Experimental results

- Mn4N (298 K): formation enthalpy (experimental) -30.75 kcal/mol